Values from experiment

[measured] P (P4 plastic crystal, per mole of diffusing P4 molecules, for P): activation energy of diffusion = 114 kJ/mol
[measured] KBr (for Tl, 620 to 770 K): activation energy of diffusion = 192 kJ/mol